As measured, YBa2Cu3O7 (oxygen deficiency below 0.2) is found to have a superconducting temperature of 90 K.
Nb5Mo30Re20Ru35Rh10 (P63/mmc, hcp) was studied experimentally, and its superconducting temperature equals 6.7 K.
Bi2Sr1.9La0.1CuO6 (overdoped, p about 0.20) was studied experimentally, and its superconducting temperature equals 17.6 K.
YBa2Cu3O7 (film, zero resistance, c-axis oriented film on YSZ, oxygen content not determined) was studied experimentally, and its superconducting temperature equals 84 K.